Measured properties

composition & method & heat capacity [J/(mol K)] \\
\hline
AgI (298 K) & experiment & 57 \\
Te (γ-Se type) & experiment & 25.6 \\
B4C (300 K) & experiment & 54.25 \\
Al2(SO4)3(H2O)6 (powder, 296.1 K) & experiment & 491.8 \\
Bi2O3 (monoclinic, 298 K) & experiment & 113.5 \\
Cu0.956Sn0.044 (298 K) & experiment & 23.9 \\
V (mean over range, 273 to 373 K) & experiment & 24.5 \\
Dy (hcp, 293 K) & experiment & 27.9 \\
W (298 K) & experiment & 24.98 \\
Sb (approximate value, 294 K) & experiment & 25 \\
Ti (P63/mmc, α, high purity) & experiment & 25 \\
Cu (polycrystal) & experiment & 24.37 \\
As2S3 (amorphous, glass) & experiment & 116 \\
Bi (mean over 0-100 C, 273 to 373 K) & experiment & 26.1 \\
Pt (mean over 20-100 C, 293 to 373 K) & experiment & 24 \\
Mg2TiO4 (298 K) & experiment & 128.16 \\
Zn & experiment & 25.5 \\
Mn3O4 (298.15 K) & experiment & 148.1 \\
Ho2O3 (powder, 293.1 K) & experiment & 114 \\
Tl & experiment & 26.6 \\
Ti (mean over 0-100 C, 273 to 373 K) & experiment & 24.9 \\
IrO2 (298 K) & experiment & 57.37 \\
MgCl2 (298 K) & experiment & 77.1 \\
S (monoclinic, mean over 0-52 C, free of insoluble S, 273 to 325 K) & experiment & 24.27 \\